Reported measurements

ZnO (zincite, natural mineral, mean value) was studied experimentally, and its microindentation hardness equals 234 kgf/mm². WB2 (30 g load) was studied experimentally, and its microindentation hardness equals 2660 kgf/mm². TaB2 (load 30 g) was studied experimentally, and its microindentation hardness equals 2500 kgf/mm². Al98.31Cu0.8Mg0.19Mn0.39Si0.15Cr0.13Ti0.03 (polycrystal, solid solution, homogenized at 500 C and quenched) was studied experimentally, and its microindentation hardness equals 95 kgf/mm². Mg2Si (Fm-3m, fluorite, as cast, 36.9 wt% Si, 293 K) was studied experimentally, and its microindentation hardness equals 457 kgf/mm². As measured, Cr3Si (Pm-3n, A15, 100 g load) is found to have a microindentation hardness of 1000 kgf/mm². As measured, TaB2 (P6/mmm, C32, hexagonal, 50 g load) is found to have a microindentation hardness of 2200 kgf/mm². As measured, Hf is found to have a microindentation hardness of 200 kgf/mm². ZnB22 (load 30 g) was studied experimentally, and its microindentation hardness equals 3510 kgf/mm². Cr2O3 was studied experimentally, and its microindentation hardness equals 1800 kgf/mm². As measured, ThSi2 (load 100 g) is found to have a microindentation hardness of 1120 kgf/mm². MoSi2 (tetragonal) was studied experimentally, and its microindentation hardness equals 1290 kgf/mm². As measured, VC (cubic (A1)) is found to have a microindentation hardness of 2950 kgf/mm². As measured, Sb (film, electrodeposited, cyanide bath) is found to have a microindentation hardness of 200 kgf/mm². ZrN (Fm-3m, B1) was studied experimentally, and its microindentation hardness equals 1500 kgf/mm². BeO (P63mc, (0001) face, wurtzite) was studied experimentally, and its microindentation hardness equals 1300 kgf/mm². As measured, TiC (film, 5 um thick deposit, 298 K) is found to have a microindentation hardness of 2400 kgf/mm². As measured, InAs (F-43m, sphalerite) is found to have a microindentation hardness of 330 kgf/mm². As measured, Cr3C2 (Pnma, D5_10, 50 g load) is found to have a microindentation hardness of 2280 kgf/mm². CrB2 (100 g load) was studied experimentally, and its microindentation hardness equals 1800 kgf/mm². As measured, ZnTe is found to have a microindentation hardness of 82 kgf/mm². ThSi2 (I41/amd, α) was studied experimentally, and its microindentation hardness equals 1120 kgf/mm². AgTlTe2 was studied experimentally, and its microindentation hardness equals 140 kgf/mm². As measured, TiC (Fm-3m, NaCl type) is found to have a microindentation hardness of 3200 kgf/mm². As measured, In0.094Ga0.906As (load 50 g, extrapolated to crack-free impressions) is found to have a microindentation hardness of 704 kgf/mm². TaSi2 (hexagonal) was studied experimentally, and its microindentation hardness equals 1560 kgf/mm². As measured, PrSi2 (load 50-100 g) is found to have a microindentation hardness of 875 kgf/mm². As measured, ZrBe13 (cubic) is found to have a microindentation hardness of 1000 kgf/mm². AlAs (F-43m, sphalerite) was studied experimentally, and its microindentation hardness equals 500 kgf/mm². TaB2 (hexagonal) was studied experimentally, and its microindentation hardness equals 2200 kgf/mm². Mo2C (50 g load, 293 K) was studied experimentally, and its microindentation hardness equals 1950 kgf/mm². TiC0.89 (load 50 g) was studied experimentally, and its microindentation hardness equals 2950 kgf/mm².